Values from experiment

In the laboratory, FeCr2O4 (Fd-3m, chromite) shows a unit cell of a = 8.381 Å.
In the laboratory, CeInAu (P-62m, powder, Fe2P type) shows a unit cell of a = 7.71 Å.
According to lab measurements, OsSi2 (film, β, nanocrystalline sputtered film, annealed) has a unit cell of a = 10.2 Å.
In the laboratory, Ba2GeS4 (orthorhombic) shows a unit cell of b = 6.875 Å.
In the laboratory, Ce3Ru4Ge13 (Pm-3n, Pr3Rh4Sn13 type) shows a unit cell of a = 9.045 Å.
According to lab measurements, Er2(W0.6667V1.3333)O7 (Fd-3m, cubic) has a unit cell of a = 10.137 Å.
According to lab measurements, C13NiCl2.04 (stage 2 graphite intercalation compound, c-axis identity period (layer repeat)) has a unit cell of c = 12.71 Å.
In the laboratory, Sr(Cr0.5Sb0.5)O3 (Fm-3m, (NH4)3FeF6 type) shows a unit cell of a = 7.862 Å.
In the laboratory, KInSnSe4 (γ, cubic) shows a unit cell of a = 13.785 Å.
According to lab measurements, Ce (Fm-3m, α, 167 K) has a unit cell of a = 4.85 Å.
In the laboratory, Ca5(PO4)3F (P63/m, fluorapatite, natural sedimentary apatite, near-fluorapatite composition) shows a unit cell of a = 9.374 Å.
According to lab measurements, Cu2NiGeSe4 (P-42m, zincblende-like, pseudocubic, 300 K) has a unit cell of a = 5.581 Å, c = 5.5 Å.
In the laboratory, Fe (Im-3m, δ, bcc, 1665 K) shows a unit cell of a = 2.92 Å.
In the laboratory, O (α, stable below 23 K) shows a unit cell of a = 5.403 Å, b = 3.429 Å, c = 5.086 Å.
According to lab measurements, Ba(Sc0.5Ta0.5)O3 (Fm-3m, (NH4)3FeF6 type ordered perovskite) has a unit cell of a = 8.222 Å.
In the laboratory, BP ((100) face) shows a unit cell of a = 4.539 Å.